Values from experiment

According to lab measurements, U (polycrystal, alpha, orthorhombic, depleted uranium rod, 0% cold work, not beta treated, textured, 1 kgf load) has a Vickers hardness of 294 kgf/mm².